formula, source, linear thermal expansion coefficient [10⁻⁶/K]
"Y3Al5O12 (garnet, doped with 1.0 wt% Nd3+, 298 K)", experimental, 6.9